Some typical values of the bandgap are 2.08 eV for arsenous iodide (AsI3) and 1.51 eV for lithium zinc arsenide (LiZnAs).